Measured properties

composition, source, refractive index
"FeAsO4(H2O)2 (Pbca, at 589 nm, scorodite, natural mineral, least principal value)", measured, 1.784
"YVO4 (doped with 1 at.% Nd, along c, 298 K)", measured, 2.17
"Zn2(AsO4)OH (at 589 nm, adamite, natural, Laurium, greatest principal value)", measured, 1.758
"K2CO3 (P21/c, at 589 nm, monoclinic, middle principal value)", measured, 1.531
"Mn2P2O7 (at 589 nm, greatest principal value)", measured, 1.71
"Si3N4 (amorphous, transparency range)", measured, 2
ZnO (at 589 nm), measured, 2.029
"SiO2 (at 589 nm, crystalline, 6-coordinated Si, mean over crystal directions if anisotropic)", measured, 1.812
Si (at 4300 nm), measured, 3.42
"KH2PO4 (at 600 nm, in air, in the basal plane)", measured, 1.509
"CaBe2(PO4)2 (at 589 nm, hurlbutite, middle principal value)", measured, 1.601
"NaAlSi2O6 (at 589 nm, jadeite, approximate average for gem material)", measured, 1.66
"Al2O3 (R-3c, at 694.3 nm, sapphire)", measured, 1.76
"ZnO (at 589 nm, zincite)", measured, 2.008
"CdHg(SCN)4 (at 706.5 nm, along c, 293 K)", measured, 1.7439
"(CdSO4)3(H2O)8 (at 589 nm, monoclinic, single value)", measured, 1.565